As measured, Ru (P63/mmc, hcp, 273 K) is found to have a heat capacity of 24.3 J/(mol K).
Be (298.15 K) was studied experimentally, and its heat capacity equals 16.44 J/(mol K).